Reported measurements

Researchers measured Al (listed at 100 °C, possibly mean from 0 °C, 373 K) and found that its linear thermal expansion coefficient is 23.8 10⁻⁶/K. When Cu (Fm-3m, fcc, 273 to 373 K) is measured, the linear thermal expansion coefficient is 16.8 10⁻⁶/K.